Reported measurements

formula	density (measured) [g/cm³]
TmN (theoretical density, cubic)	11
ThTe3 (monoclinic)	7.4
Ge2Sb2Te4 (amorphous, film)	5.8
TiSi2 (ε)	4.1
Mg0.9300Li0.0700 (hexagonal, 298 K)	1.7
Th3P4 (cubic, 298 K)	8.4
MnO(OH) (manganite, specific gravity of natural mineral)	4.3
Bi2O3 (P21/c, α (bismite), calculated from unit cell)	9.4
RbAl(SeO4)2(H2O)12 (alum)	2.1
MnO (cubic)	5.4
FeWO4 (ferberite)	7.5
Ca4Al6Si6O24CO3 (meionite, 298 K)	2.7